Values from experiment

Q: What bond length has been measured for K2SeO4 (Pnma, Se-O(1), corrected for thermal motion, for Se-O)?
A: 1.649 Å.

Q: What bond length has been measured for TiCl2 (CdI2 type, for Ti-Cl)?
A: 2.52 Å.

Q: What bond length has been measured for KPtCl3(NH3)(H2O) (Cmc21, Cl(2) site, for Pt-Cl)?
A: 2.288 Å.

Task: give the experimental result for LiCl (Fm-3m, rocksalt, for Li-Cl, 293 K).
Answer: bond length 2.57 Å